Laboratory data

Q: What electron mobility has been measured for GaAs (1.8e+12 carriers per cm³, undoped semi-insulating, Czochralski, Hall, 300 K)?
A: 4200 cm²/(V s).

Q: What electron mobility has been measured for GaAs (film, undoped thick n-type film on sapphire, approximate maximum, carriers mid-10^16 cm-3)?
A: 5000 cm²/(V s).

Q: What electron mobility has been measured for Ga2O3 (C2/m, film, 1.4e+19 carriers per cm³, β, n-type doped, grown by PAMBE at 600 °C)?
A: 66 cm²/(V s).

Q: What electron mobility has been measured for InAs0.4P0.6 (film, n-type, 5e15 to 1e16 per cm3, single-crystal epitaxial film 50-150 um thick, 300 K)?
A: 3500 cm²/(V s).